Measured properties

B2O3 (amorphous, at 589 nm) | measured | refractive index 1.485
BaTi4O9 (at 589 nm, orthorhombic, middle principal value) | measured | refractive index 2.41
BaHPO4 | measured | refractive index 1.617
Pb3Sb(OH)6SO4AsO4(H2O)3 (at 589 nm, greatest principal value) | measured | refractive index 1.801
Al2SiO5 (at 589 nm, sillimanite, greatest principal value) | measured | refractive index 1.677
LiNaSO4 (trigonal 3m, in the basal plane) | measured | refractive index 1.49
Ni3(AsO4)2(H2O)8 (at 589 nm, annabergite, monoclinic) | measured | refractive index 1.658
KUO2VO4 (at 589 nm, greatest principal value) | measured | refractive index 2.1
CaF2 (polycrystal, at 5000 nm) | measured | refractive index 1.399
SiC (6H) | measured | refractive index 2.655
SiO2 (amorphous, at 1529.52 nm, fused silica, 299 K) | measured | refractive index 1.4444
CaMg0.899Ti0.101Al0.202Si1.798O6 (at 589 nm, clinopyroxene, least principal value) | measured | refractive index 1.684
MgO (polycrystal, at 5000 nm, pressed) | measured | refractive index 1.6
BaCa4Si16O36(OH)2(H2O)10 (Cmcm, at 589 nm, macdonaldite, least principal value) | measured | refractive index 1.518
S (at 687 nm, orthorhombic (rhombic), middle principal value) | measured | refractive index 2.021
ZnSe (ceramic, at 3000 nm, hot pressed) | measured | refractive index 2.44
ZnS (Ag- or Cu-doped scintillator) | measured | refractive index 2.4
Al23O27N5 (ceramic, at 589 nm, ALON, cubic, 293 K) | measured | refractive index 1.793
AgCl (at 500 nm, 297.05 K) | measured | refractive index 2.0965
KAlSi3O8 (P-1, at 589 nm, microcline, amazonite variety, greatest principal value) | measured | refractive index 1.53
KBF4 (at 589 nm, avogadrite, least principal value) | measured | refractive index 1.3239
La3BO6 (at 589 nm, greatest principal value) | measured | refractive index 1.953
K2UF6 (at 589 nm, greatest principal value) | measured | refractive index 1.512
Sn (at 589.3 nm, bulk) | measured | refractive index 1.5